When Ga0.47In0.53As (heavy holes) is measured, the hole mass is 0.47 m_e.
When HgTe (F-43m, zincblende, density-of-states) is measured, the hole mass is 0.35 m_e.
When GaAs (F-43m, zincblende, light hole, along [100]) is measured, the hole mass is 0.09 m_e.
Researchers measured GaAs (approximate) and found that its hole mass is 0.5 m_e.
Researchers measured CdS and found that its hole mass is 0.5 m_e.
When Ge (probably density-of-states) is measured, the hole mass is 0.3 m_e.
When ZnO (P63mc, wurtzite, A valence band, in the basal plane) is measured, the hole mass is 0.59 m_e.
When InP (F-43m, zincblende, B parallel to [111], heavy holes, 110 K) is measured, the hole mass is 0.6 m_e.
When InSb (zincblende, light holes, 20 K) is measured, the hole mass is 0.016 m_e.
Researchers measured GaAs (density-of-states, 300 K) and found that its hole mass is 0.54 m_e.
Researchers measured PbTe (average weighted mass) and found that its hole mass is 0.2 m_e.
When InAs (band curvature, light holes, 298 K) is measured, the hole mass is 0.025 m_e.
When InSb (heavy holes) is measured, the hole mass is 0.5 m_e.
When GaSb (300 K) is measured, the hole mass is 0.39 m_e.
When GaAs (light holes) is measured, the hole mass is 0.08 m_e.
When CdS (P63mc, wurtzite) is measured, the hole mass is 0.8 m_e.
When C (Fd-3m, diamond, Hall effective mass) is measured, the hole mass is 0.75 m_e.
Researchers measured ZnSe (cubic, heavy holes) and found that its hole mass is 0.78 m_e.
Researchers measured CdSe (P63mc, wurtzite, A valence band (Γ9), in the basal plane) and found that its hole mass is 0.28 m_e.
When Si is measured, the hole mass is 0.58 m_e.
Researchers measured InP and found that its hole mass is 0.64 m_e.
When SnS (orthorhombic, along a) is measured, the hole mass is 0.2 m_e.
When GaSb (smallest effective mass) is measured, the hole mass is 0.06 m_e.
Researchers measured CdS (P63mc, wurtzite, uppermost valence band, approximate, along c) and found that its hole mass is 5 m_e.